Values from experiment

[experimental] Ti (α): superconducting temperature = 0.39 K
[experimental] Ba0.6K0.4BiO3 (approximate maximum value): superconducting temperature = 31 K
[experimental] Nb0.167Mo0.167Re0.167Ru0.167Rh0.167Pt0.167 (hcp): superconducting temperature = 2.96 K
[experimental] CaFe0.9Co0.1AsF (polycrystal): superconducting temperature = 22 K
[experimental] NdFeAsO0.85F0.15 (P4/nmm, ZrCuSiAs type): superconducting temperature = 47 K
[experimental] Hf20Nb21Ta20Ti19Zr20 (Im-3m): superconducting temperature = 6 K
[experimental] MgB2 (onset): superconducting temperature = 40 K
[experimental] Nb0.3SiV2.7 (Pm-3n, A15): superconducting temperature = 12.8 K
[experimental] NbTe2: superconducting temperature = 0.74 K
[experimental] Nd1.85Ce0.15CuO4 (approximate; optimum doping, n-type; oxygen content 4-y): superconducting temperature = 25 K
[experimental] NbSe2 (P63/mmc, 2H, onset): superconducting temperature = 7.2 K
[experimental] GdBa2Cu3O7 (oxygen deficient (O7-x)): superconducting temperature = 92 K